## Sn (tetragonal, for Au, along a)
Experimental results
diffusion prefactor D0: 0.16 cm²/s

## SiC (P63mc, 6H, probably interstitial diffusion, for Be, 1973 to 2373 K)
Experimental results
diffusion prefactor D0: 0.3 cm²/s

## Pt (Fm-3m, fcc, for Pt)
Experimental results
diffusion prefactor D0: 0.3 cm²/s

## Ti3Al (P63/mmc, D0_19, for Nb)
Experimental results
diffusion prefactor D0: 3.2 cm²/s

## Ca (for U, 773 to 973 K)
Experimental results
diffusion prefactor D0: 1.1e-05 cm²/s

## Fe (Im-3m, bcc, paramagnetic alpha-ferrite value, magnetic-order term separated, for Fe, 766 to 1148 K)
Experimental results
diffusion prefactor D0: 2.76 cm²/s

## Cu0.41Zn0.59 (γ, chemical interdiffusion coefficient, for Zn, 648 to 923 K)
Experimental results
diffusion prefactor D0: 0.0245 cm²/s

## Fe (bcc, interstitial, for C)
Experimental results
diffusion prefactor D0: 0.008 cm²/s

## Fe (Im-3m, ferrite (bcc), for Fe)
Experimental results
diffusion prefactor D0: 1.67 cm²/s

## Ni0.154Pd0.846 (chemical interdiffusion, for Ni, 900 to 1200 K)
Experimental results
diffusion prefactor D0: 0.86 cm²/s

## Fe (α (bcc), for N)
Experimental results
diffusion prefactor D0: 0.003 cm²/s

## CdSe (Cd pressure 0.1 atm, for Se, 973 to 1273 K)
Experimental results
diffusion prefactor D0: 1.3e+08 cm²/s